Measured properties

## TiS2 (polycrystal, textured polycrystal, in the basal plane)
Lab-measured results
longitudinal speed of sound: 5284 m/s

## Na (Im-3m, bcc)
Lab-measured results
longitudinal speed of sound: 3310 m/s

## ZnO (thickness-extensional mode)
Lab-measured results
longitudinal speed of sound: 6400 m/s

## Tc (P63/mmc, polycrystal, hcp, 298 K)
Lab-measured results
longitudinal speed of sound: 6220 m/s

## Ho (P63/mmc, hcp, 293 K)
Lab-measured results
longitudinal speed of sound: 3040 m/s

## K0.8Na0.2NbO3 (poled along [001]C, along [100], 298 K)
Lab-measured results
longitudinal speed of sound: 7860 m/s

## Ga (along c)
Lab-measured results
longitudinal speed of sound: 4550 m/s

## Ta (293 K)
Lab-measured results
longitudinal speed of sound: 4159 m/s

## SiO2 (quartz, X-cut, along a)
Lab-measured results
longitudinal speed of sound: 5740 m/s

## Ti (298 K)
Lab-measured results
longitudinal speed of sound: 6100 m/s

## CaMgSi2O6 (diopside, average over crystal directions, 298 K)
Lab-measured results
longitudinal speed of sound: 7700 m/s

## CaMg(CO3)2 (R-3, dolomite, average velocity for the mineral)
Lab-measured results
longitudinal speed of sound: 7500 m/s